| Compound | Bandgap (eV) |
|---|---|
| ThC | 0 |
| Fe3Th7 | 0 |